Hg3Br2Te2 (powder) was studied experimentally, and its density equals 7.28 g/cm³.
As measured, PbF2 (β) is found to have a density of 7.68 g/cm³.
Lu (P63/mmc, hcp, 293 K) was studied experimentally, and its density equals 9.85 g/cm³.
C (R-3m, graphite, rhombohedral, X-ray density from cell) was studied experimentally, and its density equals 2.28 g/cm³.